Laboratory data

By experiment, one obtains for Na3AlF6 (film, cryolite, within transparency range) a refractive index of 1.35.

By experiment, one obtains for Li2B4O7 (at 589 nm, middle principal value) a refractive index of 1.612.

By experiment, one obtains for Pb4Cu4Cl8O4(H2O)5 (at 510 nm, cumengite, in the basal plane) a refractive index of 2.041.

Measurements on RbBF4 (at 589 nm) yield a refractive index of 1.333.

Measurements on SiO2 (amorphous, at 643.847 nm, glass) yield a refractive index of 1.4567.

By experiment, one obtains for Li3PO4 (Pmn21, at 589 nm, lithiophosphate, middle principal value) a refractive index of 1.557.

Measurements on Na12Mg7(SO4)13(H2O)15 (at 589 nm, löweite, in the basal plane) yield a refractive index of 1.49.

By experiment, one obtains for PbSe (rock salt, 300 K) a refractive index of 4.8.

Measurements on CdGeAs2 (crystalline, long-wavelength limit) yield a refractive index of 3.4.

Measurements on Sr5(PO4)3F (at 589 nm, in the basal plane) yield a refractive index of 1.621.

By experiment, one obtains for C (Fd-3m, diamond, below the absorption edge) a refractive index of 2.4.

By experiment, one obtains for Zn2PO4(OH) (at 589 nm, tarbuttite, greatest principal value) a refractive index of 1.713.

Measurements on ZnS (film) yield a refractive index of 2.4258.

By experiment, one obtains for GaSb (at 3000 nm) a refractive index of 3.6.

By experiment, one obtains for BaY2F8 (at 589 nm, greatest principal value) a refractive index of 1.5356.

Measurements on SiC (average index, visible) yield a refractive index of 2.68.